Experimental results

Ag2Ga2SiS6 (incongruent) by measurement -> melting point 827 °C
SiBrI3 by measurement -> melting point 53 °C
Se (grey) by measurement -> melting point 221 °C
Cu2O by measurement -> melting point 1230 °C
Cs0.65Pb3.65Bi11.35Se21 (monoclinic) by measurement -> melting point 687 °C
Na3IrBr6(H2O)12 (orthorhombic) by measurement -> melting point 100 °C
Cs2GeF6 (approximate) by measurement -> melting point 675 °C
S (rhombic) by measurement -> melting point 112 °C
K3CeCl6 (β) by measurement -> melting point 628 °C
Be13Ba by measurement -> melting point 1807 °C
ZnO (P63mc, wurtzite) by measurement -> melting point 1974 °C
FeSb (P63/mmc, NiAs type, approximate) by measurement -> melting point 1000 °C
Al2O3 (R-3c, corundum) by measurement -> melting point 2035 °C
PdTe (P63/mmc, kotulskite) by measurement -> melting point 720 °C
BaHg6 (incongruent) by measurement -> melting point 410 °C
InP (under 60 atm phosphorus pressure) by measurement -> melting point 1062 °C
V2O5 by measurement -> melting point 658 °C
As (under pressure, sublimes at normal pressure) by measurement -> melting point 814 °C
V (bcc) by measurement -> melting point 1915 °C
SrCl2 by measurement -> melting point 867 °C
Al23O27N5 by measurement -> melting point 2170 °C
Cu (ccp) by measurement -> melting point 1083 °C
MgCl2(H2O)6 (hydrate loses water, 6 to 4) by measurement -> melting point 117 °C
Ti3O5 by measurement -> melting point 1770 °C